Values from experiment

WRh | experimental | superconducting temperature 3.37 K
Nb0.9617O0.0383 (3.83 at.% interstitial O, quenched from 1000 C) | experimental | superconducting temperature 5.8 K